Measured properties

| formula | linear thermal expansion coefficient [10⁻⁶/K], measured |
|---|---|
| Si3N4 (ceramic) | 2.1 |
| VC0.89 (disordered B1, disordered, at order-disorder transition, 1413 K) | 15.2 |
| La0.9Sr0.1Ga0.95Ni0.05O3 (perovskite, 573 to 973 K) | 11 |
| Rh (273 to 373 K) | 8.3 |